composition & method & Poisson's ratio \\
\hline
NbC (2200 K) & experiment & 0.25 \\
Al2O3 (ceramic, commercial grade AD-999, 298 K) & experiment & 0.22 \\
Cu (fcc) & experiment & 0.34 \\
LiF (Fm-3m) & experiment & 0.23 \\
Ba8Cu5Si25Ge16 (clathrate, 298 K) & experiment & 0.22 \\
Er (P63/mmc, hcp, 298 K) & experiment & 0.25 \\
Al (polycrystal, commercial-purity A5 aluminium, 293 K) & experiment & 0.33 \\
BeO (ceramic) & experiment & 0.2 \\